Si (around dilute substitutional Ga dopant in heavily doped Si:Ga, for Si-Ga) was studied experimentally, and its bond length equals 2.37 Å.

P2O5 (R3c, M-P2O5 (molecular lattice, P4O10 molecules), P(I)-O(II), bridging oxygen, for P-O) was studied experimentally, and its bond length equals 1.64 Å.

SeF3Nb2F11 (shortest of three bonds in SeF3 cation, for Se-F) was studied experimentally, and its bond length equals 1.63 Å.

As measured, Mg2SiO4 (Fd-3m, ringwoodite, for Si-O) is found to have a bond length of 1.665 Å.

As measured, BN (hexagonal, for B-N) is found to have a bond length of 1.45 Å.

As measured, Al2SiO5 (kyanite, mean Si-O distance in the silicate tetrahedra, for Si-O) is found to have a bond length of 1.628 Å.

As measured, NdCo9Si2 (I41/amd, BaCd11-derived tetragonal, average over Co neighbours of 4b site, for Co-Co) is found to have a bond length of 2.623 Å.

As measured, Ba2YCu3O6.8 (Cu(1)-O(1), chain copper site, for Cu-O, 298 K) is found to have a bond length of 1.843 Å.

As measured, TiO2 (P42/mnm, powder, rutile, four nearer O neighbours, for Ti-O) is found to have a bond length of 1.9464 Å.

As measured, CuMn2O4 (Fd-3m, for Cu-O) is found to have a bond length of 2.04 Å.

HfFe6Ge6 (P6/mmm, Mn4Fe3Ge6 type, for Fe-Fe) was studied experimentally, and its bond length equals 2.53 Å.

As measured, Ti2.455S4 (P63mc, shortest, partially occupied Ti(2) site to S(2), for Ti-S) is found to have a bond length of 2.336 Å.

Gd2BrC (P63/mmc, powder, for Gd-Br) was studied experimentally, and its bond length equals 3.184 Å.

NaCa2Al5Si5O20(H2O)6 (thomsonite, mean of four bonds, tetrahedral site Al3, for Al-O) was studied experimentally, and its bond length equals 1.741 Å.

As measured, H2O (ice Ih, hydrogen-bonded O-O distance, oblique to c, for O-O, 123 K) is found to have a bond length of 2.753 Å.

As measured, Ta6Cl15 (average M-M distance within the M6 cluster, for Ta-Ta) is found to have a bond length of 2.925 Å.

Zn(H2O)6Zn3(Re6Se8(CN)6)2(H2O)18 (mean distance, for Re-C) was studied experimentally, and its bond length equals 2.089 Å.

As measured, CdTe (four-coordinate structure, for Cd-Te) is found to have a bond length of 2.81 Å.

As measured, LaOCl (P4/nmm, PbFCl type, for La-O) is found to have a bond length of 2.39 Å.

As measured, PtO2 (longer of two Pt-O distances, 4 neighbours, for Pt-O) is found to have a bond length of 2.06 Å.

As measured, CuS (P63/mmc, covellite, S(2)-S(2) pair, for S-S) is found to have a bond length of 2.086 Å.

As measured, UAl8Fe4 (I4/mmm, ThMn12 type, for U-Fe) is found to have a bond length of 3.34 Å.

Cs2MoOS3 (Pnma, for Mo-O) was studied experimentally, and its bond length equals 1.785 Å.

Co(NH3)6Co(CN)6 (ammine Co-N distance, for Co-N) was studied experimentally, and its bond length equals 1.972 Å.

CuScO2 (R-3m, delafossite, for Sc-O) was studied experimentally, and its bond length equals 2.121 Å.

As measured, K1.74Pt(CN)4(H2O)1.8 (Pt-Pt spacing along chain, for Pt-Pt) is found to have a bond length of 2.96 Å.

Rb2Bi4Se7 (short bonds in distorted Bi4-site octahedra, for Bi-Se) was studied experimentally, and its bond length equals 2.792 Å.

As measured, Ni(UO2)2(V2O8)(H2O)4 (shortest bond, in uranyl group, for U-O) is found to have a bond length of 1.79 Å.

BeI2 (for Be-I) was studied experimentally, and its bond length equals 2.417 Å.

MoS2 (for Mo-S) was studied experimentally, and its bond length equals 2.4 Å.

As measured, Na8(GaSiO4)6(BH4)2 (P-43n, powder, sodalite, for Na-O) is found to have a bond length of 2.34 Å.

As measured, Al0.015V0.985O2 (T (triclinic), short distance in V(1) chain, for V-V, 173 K) is found to have a bond length of 2.545 Å.